Experimental results

- Si0.8Ge0.2 (polycrystal, n-type, ball milled, spark plasma sintered): nanoindentation hardness (experimental) 13.7 GPa
- Ge: nanoindentation hardness (experimental) 7.1 GPa
- C0.60H0.40 (amorphous, film, hydrogenated amorphous carbon, PECVD below 300 C, high ion energy, sp3 rich; composition in atomic fractions): nanoindentation hardness (experimental) 9.5 GPa
- SiC (F-43m, film, 3C, epitaxial film on Si(100), 50 nm indentation depth): nanoindentation hardness (experimental) 24.5 GPa
- Ta (film, magnetron sputtered coating on stainless steel): nanoindentation hardness (experimental) 8.3 GPa
- Si ((100) face): nanoindentation hardness (experimental) 13 GPa
- CrN (film, sputtered coating): nanoindentation hardness (experimental) 22 GPa
- BN (polycrystal, cubic, bulk, 100 nm indent depth): nanoindentation hardness (experimental) 53 GPa
- SiO2 (amorphous): nanoindentation hardness (experimental) 9.3 GPa
- TiN (film, coating on carburised steel): nanoindentation hardness (experimental) 34.3 GPa
- AlMoNbSiTaTiVZrN8 (Fm-3m, film, NaCl type fcc): nanoindentation hardness (experimental) 37 GPa
- CdSe (film, (211) face): nanoindentation hardness (experimental) 1.63 GPa